Reported measurements

As measured, P (triclinic) is found to have a unit cell of a = 11.5 Å.

BiCu3Fe4O12 (Im-3, cubic AA'3B4O12-type perovskite) was studied experimentally, and its unit cell equals a = 7.433 Å.

As measured, InTe (tetragonal) is found to have a unit cell of a = 8.44 Å, c = 7.2 Å.

As measured, Co2TiAl (Fm-3m, polycrystal, L21 Heusler) is found to have a unit cell of a = 5.846 Å.

As measured, MoO2 (monoclinic VO2 type) is found to have a unit cell of a = 5.584 Å, b = 4.842 Å, c = 5.608 Å.

HoMnB4 (298 K) was studied experimentally, and its unit cell equals a = 5.901 Å, b = 11.38 Å, c = 3.428 Å.

As measured, Mg10Si3O14(OH)4 (superhydrous B) is found to have a unit cell of a = 5.089 Å, b = 13.968 Å, c = 8.696 Å.

As measured, GeSe0.825Te0.175 (cubic, 859 K) is found to have a unit cell of a = 5.786 Å.

As measured, Cr18Mo42Ni40 (P-phase, Pbnm setting) is found to have a unit cell of a = 9.07 Å, b = 16.98 Å, c = 4.75 Å.

As measured, Er2Co3Ge5 (Lu2Co3Si5 type) is found to have a unit cell of a = 9.601 Å, b = 11.78 Å, c = 5.68 Å.

Fe23Ho6H16 (Fm-3m) was studied experimentally, and its unit cell equals a = 12.399 Å.

CsBa2SnS4Cl (α, monoclinic) was studied experimentally, and its unit cell equals c = 12.532 Å.